Laboratory data

- MgCO3(H2O)5 (at 589 nm, greatest principal value): refractive index (experimental) 1.508
- KCa4Si8O20F(H2O)8 (apophyllite, red light, in the basal plane): refractive index (experimental) 1.5317
- Y3Al5O12 (Ia-3d, at 1064.2 nm, garnet): refractive index (experimental) 1.818
- Na2BeSi2O6 (Fdd2, at 589 nm, chkalovite, least principal value): refractive index (experimental) 1.544
- Ca3Fe2(SiO4)3 (Ia-3d, at 589 nm, andradite garnet, natural gem): refractive index (experimental) 1.875
- K2H2P2O6(H2O)3 (at 589 nm, greatest principal value, 298 K): refractive index (experimental) 1.487
- CaSO4 (Cmcm, at 589 nm, anhydrite, middle principal value, 293 K): refractive index (experimental) 1.5757
- GeO2 (at 589 nm, quartz type, greatest principal value): refractive index (experimental) 1.735
- BeO (powder, fired at 1300 C): refractive index (experimental) 1.716
- SrTiO3 (at 640 nm): refractive index (experimental) 2.3853
- Ca4Si3O9(OH)2 (P-1, at 589 nm, foshagite, greatest principal value): refractive index (experimental) 1.598
- Y3Al5O12 (at 1060 nm, garnet): refractive index (experimental) 1.82